Reported measurements

Experiment gives Al2Se3 a melting point of 947 °C.
Experiments find that Ca3(BO3)2 (R-3c) has a melting point of 1487 °C.
Experiments find that SeF6 (under pressure, sublimes at 1 atm) has a melting point of -34.6 °C.
Experiment gives Na5Gd9F32 (congruent) a melting point of 1080 °C.
Experiment gives TaC a melting point of 3850 °C.
Experiments find that MgBr2 (CdI2 type) has a melting point of 700 °C.
Experiment gives CaHfO3 a melting point of 2471 °C.
Experiment gives Bi2O3 (δ (cubic)) a melting point of 824 °C.
Experiment gives Pb2SiO4 a melting point of 740 °C.
Experiment gives MnSi a melting point of 1275 °C.
Experiment gives Ca3B2O6 a melting point of 1460 °C.
Experiment gives HgS (congruent) a melting point of 820 °C.
Experiments find that Tl3TaS4 (I-43m) has a melting point of 550 °C.
Experiments find that Y2O3 has a melting point of 2431 °C.
Experiment gives LaPb3 (Pm-3m, AuCu3 type) a melting point of 1145 °C.
Experiments find that P4S10 has a melting point of 268 °C.
Experiments find that K2W2O7 has a melting point of 619 °C.
Experiments find that SnCl4(H2O)5 (monoclinic) has a melting point of 56 °C.
Experiment gives B4C a melting point of 2490 °C.
Experiment gives LiH (under 27 mm Hg hydrogen dissociation pressure) a melting point of 680 °C.
Experiment gives Ba3(AsO4)2 (R-3m, trigonal) a melting point of 1605 °C.
Experiments find that Ru has a melting point of 2330 °C.
Experiment gives AuGa2 (liquidus temperature of 14K blue gold) a melting point of 495 °C.
Experiments find that Pr2Fe17 (incongruent) has a melting point of 1100 °C.
Experiments find that AsI2 has a melting point of 120 °C.
Experiments find that PbS (rock salt) has a melting point of 1110 °C.
Experiments find that Al (Fm-3m, fcc) has a melting point of 658 °C.
Experiment gives Al6Si2O13 (Pbam, mullite) a melting point of 1850 °C.
Experiments find that KCdBr3 has a melting point of 346 °C.
Experiments find that NbI4 has a melting point of 503 °C.
Experiment gives Gd2O3 a melting point of 2420 °C.
Experiment gives AgCl a melting point of 449 °C.